Measured properties

| formula | thermal conductivity [W/(cm K)], measured |
|---|---|
| BN (ceramic, hexagonal) | 0.25 |
| LaCrO3 (ceramic, perovskite, 298 K) | 0.018 |
| B (polycrystal, β-rhombohedral, recommended value, high purity, 300 K) | 0.28 |
| Ru | 1 |
| Be3Al2Si6O18 (P6/mcc, beryl, aquamarine variety, in the basal plane, 354.5 K) | 0.044 |
| W (Im-3m, bcc, 83 K) | 2.3 |
| Al2O3 (R-3c, ceramic, corundum, 99.9% pure, 1-6 um grains, 673 K) | 0.13 |
| Ti (high-purity specimen, 100 K) | 0.3 |